Reported measurements

composition, source, unit cell
La2O2SO4 (orthorhombic), experimental, a = 4.291 Å
CaHPO4(H2O)2 (brushite), experimental, "a = 5.812 Å, b = 15.18 Å, c = 6.239 Å"
"Si (P63/mmc, film, Si-IV (2H, hexagonal diamond, lonsdaleite), epitaxial on wurtzite GaP)", experimental, c = 6.34 Å
"KCrF3 (I4/mcm, powder, tetragonal perovskite, 298 K)", experimental, "a = 6.052 Å, c = 8.022 Å"
Ca2(SO4)(CO3)(H2O)4 (rapidcreekite), experimental, "a = 15.49 Å, b = 19.18 Å, c = 6.157 Å"
"KAl0.947Fe0.053Si2O6 (leucite, tetragonal, synthesised at 650 °C, 2 kb; nominal composition)", experimental, "a = 13.086 Å, c = 13.78 Å"
VOBr (78 K), experimental, "a = 3.772 Å, b = 8.377 Å, c = 3.401 Å"
Ca3Al2(SiO4)3 (grossularite), experimental, a = 11.85 Å
"Fe3Se4 (monoclinic, I2/m setting, 371 K)", experimental, "a = 6.172 Å, b = 3.534 Å, c = 11.195 Å"
"Ca8Y2Si2P4O24(OH)2 (P63/m, apatite)", experimental, "a = 9.41 Å, c = 6.87 Å"
"Mg3Si2O5(OH)4 (antigorite, natural serpentinite sample, orthorhombic six-layer cell)", experimental, a = 5.289 Å
"Ba5Fe5O14 (10H, orthorhombic cell)", experimental, "a = 5.761 Å, b = 9.979 Å, c = 24.374 Å"
"Eu (Im-3m, A2)", experimental, a = 4.591 Å
"ZrV2O7 (Pa-3, ceramic, cubic, 573 K)", experimental, a = 8.806 Å
YNa3(P3O9)2(H2O)9 (R-3c), experimental, "a = 30.93 Å, c = 12.904 Å"
"LiCaAlF6 (P-31c, colquiriite)", experimental, "a = 5.02 Å, c = 9.67 Å"
Cu2GeS3 (tetragonal), experimental, a = 5.327 Å
CoP (B31), experimental, "a = 5.06 Å, b = 3.27 Å, c = 5.58 Å"
"YbPO4 (I41/amd, tetragonal)", experimental, "a = 6.816 Å, c = 5.966 Å"
"Ag8GeS6 (α, orthorhombic)", experimental, a = 15.149 Å
LiCaCoF6, experimental, "a = 5.102 Å, c = 9.783 Å"
"Tl5Te3 (I4/mcm, tetragonal, 298 K)", experimental, "a = 8.929 Å, c = 12.607 Å"
Pt3Zr (Pm-3m), experimental, a = 3.99 Å
Ce6Pd6P17 (La6Ni6P17 type), experimental, a = 10.339 Å
Ni(IO3)2 (monoclinic), experimental, "a = 5.67 Å, b = 5.1 Å, c = 8.95 Å"
"RbHSeO4 (III, 298.78 K)", experimental, "a = 19.359 Å, b = 4.619 Å, c = 7.571 Å"
Al6Si2O13 (mullite), experimental, "a = 7.5 Å, b = 7.65 Å"
Na2UO4 (orthorhombic), experimental, "a = 5.72 Å, b = 9.74 Å, c = 3.49 Å"
PbFe3(PO4)(SO4)(OH)6 (corkite), experimental, a = 7.28 Å
Ca(Nd0.5Nb0.5)O3 (monoclinic), experimental, "a = 4.05 Å, b = 4.05 Å, c = 4.05 Å"
Si3N4 (β), experimental, "a = 7.595 Å, c = 2.902 Å"
"SrFCl (P4/nmm, E0_1 type)", experimental, a = 4.11 Å